Experimental results

composition & method & bulk modulus [GPa] \\
\hline
Ni2SiO4 (Fd-3m, γ (spinel), isothermal, Birch-Murnaghan fit with K' fixed at 4) & experiment & 223 \\
Ni (isothermal) & experiment & 190.5 \\
SiO2 (α-quartz, adiabatic, Voigt-Reuss-Hill average, 298 K) & experiment & 37.8 \\
GeO2 (amorphous, adiabatic) & experiment & 24 \\
Al4SiO8 (Pbam, mullite, derived from single-crystal elastic constants, 298 K) & experiment & 167.5 \\
B (α, Vinet fit to 100 GPa) & experiment & 207.1 \\
Cu (from single-crystal elastic constants, 600 K) & experiment & 130.2 \\
LiNbO3 (trigonal, Hill average of single-crystal constants, adiabatic, 293 K) & experiment & 114.9 \\
Xe (Fm-3m, fcc, adiabatic, 0 K) & experiment & 3.7 \\
(Mg0.2Fe0.8)3Al2Si3O12 (Ia-3d, garnet, isothermal, K0' set to 4.0, 298 K) & experiment & 186 \\
Mg0.8Fe1.2SiO4 (Fd-3m, spinel (ringwoodite), anhydrous, K' fixed at 4.8) & experiment & 203 \\
Hf2SnC (MAX phase) & experiment & 169 \\
Mg3Al2Si3O12 (pyrope, garnet, with K0' = 4.5) & experiment & 175 \\
AlN & experiment & 208 \\
ZrSiO4 (I41/amd, zircon, assumed K' of 6.5; data considered anomalous, 298 K) & experiment & 227 \\
SrF2 (polycrystal, cubic, polycrystal average from single-crystal data, 293 K) & experiment & 70 \\
MgSiO3 (Pnma, perovskite, isothermal, pressure derivative taken as 4, 298 K) & experiment & 247 \\
Fe (P63/mmc, hcp (ε), approximate; high-pressure phase, extrapolated to zero pressure) & experiment & 160 \\
NaCl (300 K) & experiment & 23.5 \\
CaF2 (P63/mmc, Ni2In type) & experiment & 118 \\
InAs (4-coordinate) & experiment & 59.2 \\
Mg & experiment & 33.8 \\
CaCO3 (R-3c, calcite) & experiment & 71.1 \\
Ba (Im-3m, bcc) & experiment & 10 \\
Pb0.884Cd0.116Te & experiment & 33.5 \\
Ba8Ge43 (3 framework vacancies per formula unit, 298 K) & experiment & 52.8 \\
TiO2 (P42/mnm, rutile, isothermal) & experiment & 216 \\
Ba & experiment & 9.3 \\
Zr(Al0.04Fe0.96)2 & experiment & 148 \\
Kr (solid) & experiment & 3.31 \\
Mg (300 K) & experiment & 35.4 \\
KBr (Fm-3m, NaCl structure, adiabatic, 298 K) & experiment & 14.8 \\